Task: give the experimental result for Ir (Fm-3m, fcc, for Ir-Ir).
Answer: bond length 2.7 Å